| composition | work function [eV], experimental |
|---|---|
| CdTe | 5.7 |
| SiC (P63mc, 6H, p-type, 300 K) | 4.85 |
| Ag (clean surface) | 4.3 |
| Pb | 4.25 |
| LaB6 (Pm-3m) | 2.6 |
| Fe (approximate value) | 4.5 |
| W ((100) face, relative to W foil reference taken as 4.55 eV) | 4.64 |
| Ta (Im-3m, bcc, average apparent electron work function) | 4.1 |
| Au (Fm-3m, (111) face, fcc) | 5.26 |
| Cd (average of many determinations) | 4.1 |
| Zr | 3.92 |
| Al (face-centered cubic) | 4.2 |
| Sn (clean surface in vacuum) | 4.38 |
| Rb (film, referred to 0 K, film deposited on glass at 77 K in ultrahigh vacuum, 0 K) | 2.21 |
| Sr | 2.2 |
| Ag | 4.1 |
| Cs (W0 in W = W0 + alpha T, extrapolated to 0 K) | 1.9 |
| NiO (film, oxidised Ni surface, value attributed to NiO) | 6.36 |
| CeB6 (thermionic) | 2.6 |
| Mo ((332) face) | 4.55 |
| Ca (Fm-3m, fcc) | 2.9 |
| Te (approximate, surface state affects value) | 4.73 |
| Nd2O3 (apparent, from Richardson plot) | 2.3 |
| As (polycrystal, flagged as not well substantiated) | 3.75 |
| TiC | 3.5 |
| Pt (film, emitter film, before oxygen radical treatment) | 5.1 |
| Cu2O (cuprite) | 5.2 |
| Al ((110) face, clean surface) | 4.35 |
| Cu ((110) face) | 4.56 |
| CeB6 (thermionic emitter) | 2.59 |
| W | 4.58 |
| K | 2.26 |